Reported measurements

In the laboratory, ZrSiO4 (zircon (high)) shows a density of 4.68 g/cm³.

In the laboratory, Pu5Ru3 (I4/mcm, W5Si3 type, X-ray density) shows a density of 15.07 g/cm³.

According to lab measurements, Li2TiO3 (ceramic, β, biphasic sample, nominal 20 mol% Li2TiO3 in Li4SiO4) has a density of 3.413 g/cm³.

In the laboratory, MnSe shows a density of 5.59 g/cm³.

According to lab measurements, Fe2O3 (powder, hematite, typical pigment, from specific gravity) has a density of 5.2 g/cm³.

In the laboratory, Cu3.11Hg0.89 (P63/mmc, Ni3Sn type, X-ray density, 295 K) shows a density of 11.235 g/cm³.

In the laboratory, NaCl (600 K) shows a density of 2.074 g/cm³.

In the laboratory, CuYPbS3 (orthorhombic, calculated from lattice parameters) shows a density of 5.818 g/cm³.